Values from experiment

When Ta (bcc, 300 to 3173 K) is measured, the linear thermal expansion coefficient is 7.8 10⁻⁶/K.

Researchers measured SrF2 (100 K) and found that its linear thermal expansion coefficient is 8.5 10⁻⁶/K.

Researchers measured RhSb3 (Im-3, skutterudite) and found that its linear thermal expansion coefficient is 13 10⁻⁶/K.

When USi2 (P6/mmm, β, AlB2 type, along a, 293 to 478 K) is measured, the linear thermal expansion coefficient is 57 10⁻⁶/K.

Researchers measured Ge (polycrystal, 723 to 1113 K) and found that its linear thermal expansion coefficient is 7.5 10⁻⁶/K.

Researchers measured LiAlSi4O10 (solid solution with quartz, mean linear) and found that its linear thermal expansion coefficient is 0.3 10⁻⁶/K.

When SrZr4P6O24 (ceramic, undried, sintered twice at 1773 K, 293 to 1073 K) is measured, the linear thermal expansion coefficient is 2 10⁻⁶/K.

Researchers measured SiO2 (low quartz, along c, 273 to 683 K) and found that its linear thermal expansion coefficient is 10 10⁻⁶/K.

Researchers measured MgSiO3 (steatite, 298 to 1773 K) and found that its linear thermal expansion coefficient is 11 10⁻⁶/K.

Researchers measured TiB2 (along a, 1100 to 1800 K) and found that its linear thermal expansion coefficient is 7.2 10⁻⁶/K.

Researchers measured AlN (mean, 298 to 1273 K) and found that its linear thermal expansion coefficient is 5.6 10⁻⁶/K.

When Tl (average over crystal axes, 530 K) is measured, the linear thermal expansion coefficient is 42 10⁻⁶/K.